In the laboratory, BaTiO3 (ceramic, poled ceramic, perpendicular to poling direction, 298 K) shows a static permittivity of 1596.
According to lab measurements, K0.48Na0.52NbO3 (film, at 10 or 100 kHz) has a static permittivity of 380.
According to lab measurements, Hg2Cl2 (at 1 MHz, 293 K) has a static permittivity of 9.4.
In the laboratory, InAs (at high frequency) shows a static permittivity of 14.6.
According to lab measurements, S (at 0.1-1 kHz, along b, 298 K) has a static permittivity of 3.95.
According to lab measurements, (NH4)2H3IO6 (trigonal, in the basal plane, 298 K) has a static permittivity of 143.
In the laboratory, CaLa8Ti9O31 (ceramic, microwave frequency) shows a static permittivity of 54.9.
According to lab measurements, SiC (6H, along c, 298 K) has a static permittivity of 10.03.
According to lab measurements, Si3N4 (ceramic, hot pressed, microwave) has a static permittivity of 8.14.
According to lab measurements, MnSiO3 (rhodonite) has a static permittivity of 7.1.
According to lab measurements, Ba2La3Ti3NbO15 (at microwave frequency) has a static permittivity of 42.8.
In the laboratory, Si shows a static permittivity of 11.68.
In the laboratory, Pb0.72La0.28Ti0.93O3 (ceramic, at 10 kHz, 298 K) shows a static permittivity of 2000.
In the laboratory, Al2O3 (ceramic, alumina, 50 Hz to 1 MHz, 293 to 373 K) shows a static permittivity of 8.5.
In the laboratory, LiTaO3 (at 1 kHz) shows a static permittivity of 47.
In the laboratory, BaSm2Ti5O14 (ceramic, at 2 GHz) shows a static permittivity of 77.